Experimental results

According to lab measurements, Si (film 140 nm thick, along [110]) has a Young's modulus of 158 GPa.
In the laboratory, Fe (polycrystal, electrolytic iron, annealed, 298 K) shows a Young's modulus of 205.94 GPa.
According to lab measurements, Co (polycrystal, sintered, 298 K) has a Young's modulus of 207 GPa.
In the laboratory, Rh (polycrystal, annealed) shows a Young's modulus of 345 GPa.
According to lab measurements, V has a Young's modulus of 127.49 GPa.
In the laboratory, Cu (300 K) shows a Young's modulus of 132.3 GPa.
In the laboratory, La (P63/mmc, A3 (hexagonal)) shows a Young's modulus of 38.44 GPa.
In the laboratory, ZrO2 (ceramic, extrapolated to zero porosity, 298 K) shows a Young's modulus of 249 GPa.
In the laboratory, Co (polycrystal, hcp) shows a Young's modulus of 215.2 GPa.
In the laboratory, AlN (P63mc, wurtzite) shows a Young's modulus of 374 GPa.
According to lab measurements, Ni (polycrystal, 99.9% pure, annealed) has a Young's modulus of 207 GPa.
In the laboratory, Mg2Pb (from cubic elastic compliance, 1/s11, along [100]) shows a Young's modulus of 61.3 GPa.
According to lab measurements, TiC (Fm-3m, NaCl type, 296 K) has a Young's modulus of 497 GPa.
In the laboratory, PbS (polycrystal, PECS sintered) shows a Young's modulus of 68.95 GPa.
In the laboratory, SiC (ceramic, sintered, typical commercial, 3.1 g/cm3, 293 K) shows a Young's modulus of 395 GPa.
According to lab measurements, CaCO3 (calcite, perpendicular to cleavage plane, direction cosines 0, 0.701, 0.713, from elastic compliances) has a Young's modulus of 94.5 GPa.